Reported measurements

formula & method & Young's modulus [GPa] \\
\hline
B2O3 (amorphous) & experiment & 15.8 \\
Ti0.64Nb0.36 (300 K) & experiment & 82 \\
Hf0.44Zr0.44Ti0.12CoSb0.8Sn0.2 (polycrystal, half-Heusler, ball-milled and hot-pressed) & experiment & 221 \\
BaTiO3 & experiment & 100 \\
MgAl2O4 (spinel, from single-crystal elastic compliances, along [100], 298 K) & experiment & 171 \\
Si (10 um thick SOI layer, along [100]) & experiment & 142 \\
Fe75B25 (amorphous, at magnetic saturation) & experiment & 185 \\
Pt (polycrystal, annealed, 298 K) & experiment & 172 \\